Measured properties

compound & method & heat of fusion [kJ/mol] \\
\hline
CoCl2 & experiment & 45 \\
NaFeO2 & experiment & 49 \\
BaO & experiment & 59 \\
SiO2 (quartz) & experiment & 8.5 \\
CSe2 & experiment & 6.4 \\
K2MoO4 & experiment & 45 \\
Fe2SiO4 (fayalite, incongruent melting at 1490 K) & experiment & 89 \\
Xe (solid) & experiment & 2.3 \\
Ca3B2O6 & experiment & 148 \\
GaI3 (Cmcm) & experiment & 22 \\
RbO2 & experiment & 17 \\
B10H14 & experiment & 22 \\